Experimental results

| formula | melting point [°C], experimental |
|---|---|
| TlSnCl3 | 256 |
| CdF2 | 1070 |
| BaAl2Si2O8 (celsian, monoclinic) | 1715 |
| H2O (ordinary hexagonal ice) | 0 |